Measured properties

UPdIn (P-62m, ZrNiAl type, spontaneous, uncompensated ground state (+-++-), 1/5 of full saturation, along c) | experimental | saturation moment per atom 0.1 μB